Reported measurements

LiSrN (P42/mmc, for Sr-N) by measurement -> bond length 2.64 Å
FeGe2 (amorphous, film, Fe edge, fit assuming only Ge neighbours, for Fe-Ge, 77 K) by measurement -> bond length 2.38 Å
C60 (fcc fullerite, average of intramolecular bonds, for C-C) by measurement -> bond length 1.44 Å
K0.5V2O5 (Cmcm, shortest V-O in distorted octahedron, V(2) site, for V-O) by measurement -> bond length 1.6 Å
Sr0.4K0.6BiO3 (shortest bond, 2 of 6, for Bi-O) by measurement -> bond length 2.11 Å
AuCl3 (monoclinic, bridging Cl, for Au-Cl) by measurement -> bond length 2.34 Å
NbO2 (rutile type, four of the six M-X bonds, for Nb-O) by measurement -> bond length 2.079 Å
ZrF4 (α, for Zr-F) by measurement -> bond length 2.1 Å
Pr2O3 (for Pr-O) by measurement -> bond length 2.38 Å
Zn (hcp, shorter of two near-neighbour distances, for Zn-Zn) by measurement -> bond length 2.65 Å
Sc4C3 (I-43d, anti-Th3P4 type, for Sc-Sc) by measurement -> bond length 2.976 Å
K2MoOF5(H2O) (average of four F cis to oxo, for Mo-F) by measurement -> bond length 1.88 Å
UAlMn (P63/mmc, MgZn2 type (C14), for U-U) by measurement -> bond length 3.18 Å
Na(HSO4)(H2SO4)2 (mean S-OH, protonated O, H2SO4 tetrahedra, for S-O) by measurement -> bond length 1.525 Å
KB5O6(OH)4(H2O)2 (water, first H, for O-H) by measurement -> bond length 1.004 Å
Fe4N (γ' antiperovskite, from lattice constant, for Fe-N) by measurement -> bond length 1.9 Å
SnO (for Sn-O) by measurement -> bond length 2.22 Å
KF (for K-F) by measurement -> bond length 2.678 Å
CuF2 (P21/c, distorted rutile, shorter of two Cu-F distances, for Cu-F) by measurement -> bond length 1.93 Å
Pt (for Pt-Pt) by measurement -> bond length 2.769 Å
SnI4 (Pa-3, for Sn-I) by measurement -> bond length 2.63 Å
La2O2S2 (Cmce, for La-O) by measurement -> bond length 2.389 Å
DyOBr (P4/nmm, PbFCl type, for Dy-O) by measurement -> bond length 2.338 Å
Pr2Zr3(MoO4)9 (R-3c, average, first Zr-O polyhedron, for Zr-O) by measurement -> bond length 2.076 Å
NaMnP (P4/nmm, Cu2Sb type, for Na-P) by measurement -> bond length 2.96 Å
PrO2 (Fm-3m, fluorite, ambient-pressure phase, for Pr-O) by measurement -> bond length 2.335 Å
Ca5Si2O7(CO3)2 (tilleyite, average over Ca coordination polyhedra, for Ca-O) by measurement -> bond length 2.44 Å
MnB2 (AlB2 type, for B-B) by measurement -> bond length 1.736 Å
KAl(MoO4)2 (P-3m1, for Mo-O) by measurement -> bond length 1.62 Å
Si (bulk, for Si-Si) by measurement -> bond length 2.346 Å
Gd7I12C (R-3, for Gd-C) by measurement -> bond length 2.673 Å
Ca3(BO3)2 (R-3c, rhombohedral, for B-O) by measurement -> bond length 1.3836 Å